Laboratory data

| compound | unit cell, lab-measured |
|---|---|
| Co2.68Fe0.32Sn2S2 (trigonal, hexagonal axes) | a = 5.367 Å, c = 13.195 Å |
| Mn3Sn (P63/mmc, Ni3Sn (D0_19) type, Mn-saturated at 490-640 C) | a = 5.665 Å, c = 4.533 Å |
| MgGa2O4 (Fd-3m, spinel) | a = 8.281 Å |
| InP (F-43m, zincblende, undoped or low-doped, mean of several measurements, 300 K) | a = 5.869 Å |